[lab-measured] Nb6Sn5 (body-centred orthorhombic): unit cell = a = 5.65 Å, b = 9.2 Å, c = 16.82 Å
[lab-measured] Pd20Te7 (keithconnite, trigonal): unit cell = a = 11.45 Å, c = 11.4 Å
[lab-measured] CaB6: unit cell = a = 4.154 Å
[lab-measured] DyMn2Ge2 (I4/mmm, powder, ThCr2Si2 type): unit cell = a = 3.98 Å, c = 10.837 Å